Values from experiment

formula, source, ferroelectric Curie temperature [°C]
"Pb((Mg0.3333Nb0.6667)0.4Ti0.352Zr0.248)O3 (ceramic, perovskite, Sm-doped)", measured, 184
Ba2Sr3Nb10O30 (tungsten bronze type), measured, 78
"BaTiO3 (ceramic, piezoelectric ceramic)", measured, 125
"PbNb2O6 (ceramic, orthorhombic, at 1 kHz, sintered at 1270 C for 4.5 h)", measured, 531